Values from experiment

[experimental] HgI2 (β, orthorhombic): melting point = 529 K
[experimental] Ne (solid, triple point): melting point = 24.556 K
[experimental] Au (freezing point): melting point = 1337.3 K
[experimental] Li2Si2O5 (liquidus; incongruent melting within 1 K of it): melting point = 1306 K